{"formula": "Fe2TiO5 (pseudobrookite, centre shift vs Fe, octahedral Fe3+, 54% component, for Fe, 298 K)", "source": "experimental", "isomer shift [mm/s]": 0.37}
{"formula": "KI (129I, relative to ZnTe, for I, 80 K)", "source": "experimental", "isomer shift [mm/s]": -0.51}